Measured properties

According to lab measurements, La0.6Ca0.4Co0.8Fe0.2O3 (perovskite, tracer, oxygen-nonstoichiometric O3-x, for O, 1173 K) has a diffusion coefficient of 3e-07 cm²/s. According to lab measurements, HgTe (interdiffusion, metal saturated, extrapolated to pure compound, for Cd, 823 K) has a diffusion coefficient of 1.5e-10 cm²/s. According to lab measurements, Cu2O (for Cu, 1273 K) has a diffusion coefficient of 2.8e-08 cm²/s. According to lab measurements, CdS (approximate, for I, 1273 K) has a diffusion coefficient of 5e-12 cm²/s. In the laboratory, Al2O3 (polycrystal, 2.0 cation% Fe, oxygen fugacity about 1e5 Pa, for Al, 1623 K) shows a diffusion coefficient of 3.8e-13 cm²/s. According to lab measurements, Co1.19Fe1.81O4 (self-diffusion, depends on oxygen pressure, for Co, 1403 K) has a diffusion coefficient of 1.5e-10 cm²/s. According to lab measurements, Ti (P63/mmc, α, hexagonal close-packed, for Al, along c, 1036 K) has a diffusion coefficient of 2.14e-15 cm²/s. In the laboratory, Cu (for Zn, 1173 K) shows a diffusion coefficient of 1.2e-09 cm²/s. In the laboratory, InSb (approximate, for Pb, 773 K) shows a diffusion coefficient of 2.7e-15 cm²/s. In the laboratory, Fe (chemical diffusion from pure Sn, for Sn, 1223 K) shows a diffusion coefficient of 9.7e-10 cm²/s. In the laboratory, WO3 (amorphous, film, proton insertion, anodic oxide film on W, possibly hydrated, for H, 298 K) shows a diffusion coefficient of 5e-08 cm²/s. According to lab measurements, Ag0.94Cu0.06I (interdiffusion, for Cu, 573 K) has a diffusion coefficient of 2.2e-05 cm²/s.